{"formula": "LiClO4 (298 K)", "source": "measured", "density [g/cm³]": 2.43}
{"formula": "MnS (Fm-3m, halite type, X-ray density)", "source": "measured", "density [g/cm³]": 4.076}
{"formula": "InLaS3 (Pbam, orthorhombic)", "source": "measured", "density [g/cm³]": 4.71}
{"formula": "Co(ClO4)2(H2O)6 (Pmn21)", "source": "measured", "density [g/cm³]": 2.2}